Laboratory data

composition & method & heat of fusion [kJ/mol] \\
\hline
Ag2SO4 (hexagonal) & experiment & 18 \\
Sb2O3 & experiment & 55 \\
Ne (Fm-3m, fcc) & experiment & 0.33 \\
Zn & experiment & 6.9 \\